LaPd2As2 is metallic, so its bandgap is 0 eV. The bandgap of UPdIn is 0 eV, as it is metallic. PdMn is metallic, so its bandgap is 0 eV. For PdH, the bandgap is zero.